Experimental results

compound	melting point (experimental) [°C]
Lu2SiO5	2150